Laboratory data

compound	linear thermal expansion coefficient (measured) [10⁻⁶/K]
Ti (polycrystal, commercially typical pure metal)	9.5
Al6Si2O13 (ceramic, mullite, bulk density 2.82 g/cm3, 298 to 1273 K)	5
TaN (hcp)	3.6
SiO2 (amorphous, Homosil fused silica, 299.65 K)	0.49
BeO (ceramic)	5.9
ZrO2 (ceramic, substantially pure body, 298 to 873 K)	7.1
ZnO (along a, 750 K)	8.2
Ni0.78Cr0.22 (nichrome, 80 wt% Ni, 20 wt% Cr)	14
Ga (orthorhombic (oC8), 298 K)	18
Ir (373 K)	6.8
BeO (ceramic, 99.5% BeO)	6.9
ZnO (P63mc, wurtzite, in the basal plane, 293 K)	4.7
SiO2 (amorphous, quartz glass)	0.67
Pd (273 to 1273 K)	14
LaCoO3 (average, approximate)	20
Re (P63/mmc, hexagonal close packed, 293 K)	6.5